Reported measurements

Q: What melting point has been measured for Gd2O3 (Ia-3, cubic, Mn2O3 type)?
A: 2420 °C.

Task: give the experimental result for VBe12 (approximate).
Answer: melting point 1700 °C

Task: give the experimental result for PbSbBiS4 (orthorhombic, congruent).
Answer: melting point 597 °C

Q: What melting point has been measured for Te6Cl2O11?
A: 580 °C.

Q: What melting point has been measured for BCl3 (triple point)?
A: -107.5 °C.

Q: What melting point has been measured for Al2O3?
A: 2016 °C.

Task: give the experimental result for MgAl2O4 (Fd-3m, spinel, congruent).
Answer: melting point 2105 °C

Q: What melting point has been measured for CoO (nonstoichiometric Co1-xO)?
A: 1810 °C.